What is the band gap of Nb3Sn2? It has none, as it is a metal. The band gap of Sn3N4 is approximately 1.55 eV.